When MgCl2 (R-3m, at 589 nm, chloromagnesite, along c) is measured, the refractive index is 1.59.
When AlF3 (amorphous, film, at 193 nm) is measured, the refractive index is 1.384.